Experimental results

When (NH4)2CrO4 (monoclinic, 285 K) is measured, the density is 1.917 g/cm³.
When Hg2(NO3)2(H2O)2 (P21/c) is measured, the density is 4.79 g/cm³.
Researchers measured Cu2GeTe3 and found that its density is 5.92 g/cm³.
When Na3.40Eu2.60InP4 (hexagonal, 200 K) is measured, the density is 4.12 g/cm³.
Researchers measured Bi2Te3 (tellurobismuthite) and found that its density is 7.65 g/cm³.
When Mg2CoH5 is measured, the density is 2.882 g/cm³.
When Na2Ge2Se5 (orthorhombic, first modification, experimental density) is measured, the density is 4 g/cm³.
When N2 (solid, solid at the melting point) is measured, the density is 0.96 g/cm³.
When ZrB12 (cubic) is measured, the density is 3.65 g/cm³.
When Cs2SeO4 (orthorhombic) is measured, the density is 4.45 g/cm³.
Researchers measured Hg3ClO (poyarkovite) and found that its density is 9.88 g/cm³.
Researchers measured Gd (Im-3m, β, above 1264 C) and found that its density is 7.8 g/cm³.
Researchers measured W (drawn) and found that its density is 19 g/cm³.
When CuSO4(H2O)5 (blue vitriol) is measured, the density is 2.28 g/cm³.
When AlO(OH) (Pnma, diaspore) is measured, the density is 3.36 g/cm³.
Researchers measured Tm3Fe5O12 (Ia-3d, garnet) and found that its density is 6.94 g/cm³.
Researchers measured MgSiO3 (monoclinic pyroxene (clinoenstatite)) and found that its density is 3.192 g/cm³.
Researchers measured As2O3 (Fd-3m, arsenolite, X-ray density) and found that its density is 3.865 g/cm³.
Researchers measured NiO (bunsenite, periclase group) and found that its density is 6.808 g/cm³.
When Ho2Si2O7 (powder, type C (monoclinic), 293 K) is measured, the density is 5.62 g/cm³.
Researchers measured Li2Si2O5 (amorphous) and found that its density is 2.347 g/cm³.
When NiGaF5(H2O)7 is measured, the density is 2.45 g/cm³.
When V is measured, the density is 6.101 g/cm³.
When MnSO4(H2O)3 (given as specific gravity) is measured, the density is 2.356 g/cm³.
When Mg3V2O8 (orthorhombic, calculated from unit cell) is measured, the density is 3.473 g/cm³.
When Dy4GaSbS9 (orthorhombic, calculated from X-ray cell) is measured, the density is 5.757 g/cm³.
When BaBe2(PO4)2 (P6/mmm, minjiangite, calculated from X-ray cell) is measured, the density is 3.49 g/cm³.
When LaCl3 (Ce-activated) is measured, the density is 3.85 g/cm³.
Researchers measured Pm and found that its density is 7.246 g/cm³.
When K6Nb6Ge4O26 (P-62m, powder, hexagonal) is measured, the density is 4.19 g/cm³.
When SnBi4Se7 (trigonal, calculated from X-ray cell) is measured, the density is 7.324 g/cm³.
When CsZnYSe3 (orthorhombic, calculated from lattice parameters, 153 K) is measured, the density is 4.864 g/cm³.